Measured properties

When Cu0.937Sn0.063 (intrinsic fault, 298 K) is measured, the stacking-fault energy is 0.022 J/m².

When NiCoCrFe (powder, fcc) is measured, the stacking-fault energy is 0.0253 J/m².

Researchers measured Cu0.95Al0.05 (approximate value, 2.2 wt% Al) and found that its stacking-fault energy is 0.025 J/m².

Researchers measured Ag (fcc, approximate value) and found that its stacking-fault energy is 0.016 J/m².